Experimental results

HgTe (for Te, 473 to 673 K) | measured | diffusion prefactor D0 1e-06 cm²/s
Ni0.779Cr0.219Mn0.002 (for Cr, 1373 to 1543 K) | measured | diffusion prefactor D0 1.9 cm²/s
Pb (fcc, for Pb) | measured | diffusion prefactor D0 0.28 cm²/s
InSb (for Zn) | measured | diffusion prefactor D0 1600000 cm²/s
Ni (polycrystal, for U, 1248 to 1348 K) | measured | diffusion prefactor D0 1 cm²/s
Pr (polycrystal, α, for Ag) | measured | diffusion prefactor D0 0.14 cm²/s
Si (interstitial-limited, interstitial-substitutional mechanism, reanalysed data, for Au, 973 to 1573 K) | measured | diffusion prefactor D0 0.0178 cm²/s
Nb0.66Ti0.34 (for Nb, 1763 to 2233 K) | measured | diffusion prefactor D0 0.15 cm²/s
AgBr (dilute solution, for Cd, 465 to 573 K) | measured | diffusion prefactor D0 0.54 cm²/s
Ca (Im-3m, bcc, for Ni, 773 to 1073 K) | measured | diffusion prefactor D0 1e-05 cm²/s
Fe0.8478Cr0.1522 (polycrystal, α, paramagnetic, for Fe, 999 to 1050 K) | measured | diffusion prefactor D0 0.27 cm²/s
Pb (for Au) | measured | diffusion prefactor D0 0.012 cm²/s
BeO (for Be) | measured | diffusion prefactor D0 1.26e-06 cm²/s
Cu0.798Sn0.202 (polycrystal, for Sn, 897 to 1003 K) | measured | diffusion prefactor D0 0.035 cm²/s
Cu (for H, 703 to 913 K) | measured | diffusion prefactor D0 0.0115 cm²/s
Si (interstitial Li+, Arrhenius fit to measured data, for Li) | measured | diffusion prefactor D0 0.002891 cm²/s
Fe (bcc, for O) | measured | diffusion prefactor D0 0.037 cm²/s
Li (polycrystal, for Cd, 355 to 449 K) | measured | diffusion prefactor D0 0.62 cm²/s
Fe2O3 (R-3c, α-alumina structure, for Fe) | measured | diffusion prefactor D0 400000 cm²/s
Ti (polycrystal, β, for Sc, 1213 to 1863 K) | measured | diffusion prefactor D0 0.004 cm²/s
Cd (for Cd, in the basal plane, 420 to 600 K) | measured | diffusion prefactor D0 0.18 cm²/s
Fe0.88Zn0.12 (α, chemical diffusion, paramagnetic region, for Zn, 1072 to 1169 K) | measured | diffusion prefactor D0 2 cm²/s
Fe (Fm-3m, γ, for O) | measured | diffusion prefactor D0 5.754 cm²/s
Fe0.757Ni0.243 (for Fe, 1273 to 1473 K) | measured | diffusion prefactor D0 0.35 cm²/s